Values from experiment

Ni (at 589 nm) | lab-measured | extinction coefficient 3.42
Ni (at 4762 nm) | lab-measured | extinction coefficient 18.6
Ag (at 405 nm) | lab-measured | extinction coefficient 2.11
Pd (at 550 nm) | lab-measured | extinction coefficient 4
GaSb (at 1800 nm, 300 K) | lab-measured | extinction coefficient 0.000551
MoSe2 (P63/mmc, at 750 nm, 2H) | lab-measured | extinction coefficient 0.83
Ag (film, at 10000 nm, thick annealed film) | lab-measured | extinction coefficient 69
Ti (at 10000 nm, 300 K) | lab-measured | extinction coefficient 19.7